Measured properties

| compound | melting point [°C], experimental |
|---|---|
| HfO2 | 2780 |